Measured properties

TiN (film, nitrogen-deficient diffusion layer on WC-Co hard alloy) | lab-measured | microindentation hardness 27.2 GPa
Ta3B2 (tetragonal) | lab-measured | microindentation hardness 27.7 GPa
TaC (film, polycrystalline hot-filament CVD, 8 um on Ta) | lab-measured | microindentation hardness 14.6 GPa
B4C | lab-measured | microindentation hardness 48 GPa